Values from experiment

## ErSb
Measured results
Debye temperature: 237 K

## KCl (from heat capacity at T near the Debye temperature, calorimetric)
Measured results
Debye temperature: 230 K

## Mn2SiO4 (elastic, 500 K)
Measured results
Debye temperature: 525 K

## Pd (fit at T near theta/2, calorimetric)
Measured results
Debye temperature: 275 K